| formula | Young's modulus [GPa], experimental |
|---|---|
| CaF2 (ceramic, hot pressed, 298 K) | 99 |
| AlN (ceramic, hot pressed, typical value) | 318 |
| Co (tension) | 207 |
| TiC (ceramic, 293 K) | 370 |
| AlN (P63mc, wurtzite) | 329 |
| ZnO (P63mc, wurtzite, average computed from measured stiffnesses) | 124 |
| Al2O3 (ceramic, 99.5% alumina) | 379 |
| Bi | 32 |
| C (Fd-3m, diamond, approximate value) | 1100 |
| SiC (hexagonal) | 448 |
| (ZrO2)0.97(Y2O3)0.01(Nd2O3)0.02 (ceramic, tetragonal, coated starting powder) | 180 |
| Cr (isotropic) | 279 |
| Al (polycrystal, randomly oriented grains) | 70 |
| SiC (ceramic, pressureless sintered) | 420 |
| SiO2 (amorphous, fused silica, fused silica sample I) | 75 |
| Si3N4 (ceramic, indicative value) | 320 |
| GaAs (derived from single-crystal elastic constants, along [111]) | 141 |
| Zr41.25Ti13.75Ni10Cu12.5Be22.5 (amorphous, bulk metallic glass) | 93 |
| LiKSO4 (from measured elastic compliances, 1/s11, in the basal plane) | 40 |
| NaCl (rock salt) | 35 |
| Ag | 75 |
| Si3N4 (reinforcement fibre) | 380 |
| Ti3AlC2 (MAX phase) | 289 |
| TiB2 (ceramic, hot-pressed without Ni, about 98% dense, 298 K) | 563 |
| Al2O3 (ceramic, 99.8% Al2O3, 0.2% MgO, 96% dense, 573 K) | 363 |
| BeO (ceramic) | 304 |
| PbS (from measured sound speeds, 300 K) | 70 |
| Ag (Fm-3m, fcc, average modulus) | 76 |
| Cu3Au (polycrystal, fcc) | 115 |
| Ag (Fm-3m, fcc, 293 K) | 81 |